Values from experiment

When ErBa2Cu3O7 (Pmmm, orthorhombic, Cu(1)-O(1) bond, for Cu-O) is measured, the bond length is 1.849 Å.

Researchers measured Bi1.8Ce0.2Mo3O12 (powder, ordered defect scheelite, Mo(2)-O(1) bond, for Mo-O) and found that its bond length is 1.63 Å.

When Bi2Te2S (for Bi-S) is measured, the bond length is 3.06 Å.

When Na2Mn3Cl8 (R-3m, powder, shorter of two Na-Cl distances, for Na-Cl, 300 K) is measured, the bond length is 2.738 Å.

Researchers measured (NH4)2WO2S2 (monoclinic, for W-O) and found that its bond length is 1.775 Å.

Researchers measured MgAl3BSiO9 (Pnma, grandidierite, mean over Al2 site AlO6 octahedron, for Al-O, 873 K) and found that its bond length is 1.9171 Å.

Researchers measured GeAs2 (Pbam, orthorhombic GeAs2 type, within As zigzag chains, for As-As) and found that its bond length is 2.5 Å.

When Cu(NH3)4(CuBr2)2 (mean metal-ammonia distance, for Cu-N) is measured, the bond length is 1.996 Å.